Experimental results

## Al0.631Zn0.369 (for Zn, 633 to 723 K)
Experimental results
diffusion prefactor D0: 0.16 cm²/s

## ZnO (ceramic, for Zn, 1173 to 1623 K)
Experimental results
diffusion prefactor D0: 1.3 cm²/s